Reported measurements

Y3Al5O12 (Ia-3d, garnet) was studied experimentally, and its melting point equals 2223 K. H2 (solid, normal hydrogen, triple point) was studied experimentally, and its melting point equals 13.947 K. O2 (solid) was studied experimentally, and its melting point equals 54.34 K. Hf (uncertain) was studied experimentally, and its melting point equals 2495 K. As measured, Nb3Al is found to have a melting point of 2393 K. K (lower limit of tabulated liquid range) was studied experimentally, and its melting point equals 336 K. NH3 (solid) was studied experimentally, and its melting point equals 195.4 K. As measured, InSb (zincblende) is found to have a melting point of 798 K. As measured, LaCl3 (hexagonal) is found to have a melting point of 1131 K. CaMoO4 was studied experimentally, and its melting point equals 1730 K. As measured, Se (equilibrium, chain-polymer crystal) is found to have a melting point of 490 K. As measured, NaBr is found to have a melting point of 1028 K.